Measured properties

- Pb (for Pt, 490 to 593 K): diffusion prefactor D0 (experimental) 0.011 cm²/s
- Fe (α, for C, 900 to 1100 K): diffusion prefactor D0 (experimental) 2 cm²/s